According to lab measurements, NiSb (breithauptite) has a density of 8.74 g/cm³.